- ZnSe (zincblende, donor, Se site, 1s ground state, for Cl): defect level below the conduction band (lab-measured) 26.9 meV